Measured properties

Experiments find that AlN ((0001) face, wurtzite, with GaN) has a size of the valence band offset of 0.7 eV.
Experiment gives Ga0.51In0.49P (disordered GaInP, with GaAs, GaAs's edge is higher, 298 K) a size of the valence band offset of 0.24 eV.
Experiments find that Si (strained alloy on Si substrate, with Si0.7Ge0.3) has a size of the valence band offset of 0.22 eV.
Experiments find that Si (thermal amorphous oxide, approximate, with SiO2, Si's edge is higher) has a size of the valence band offset of 4 eV.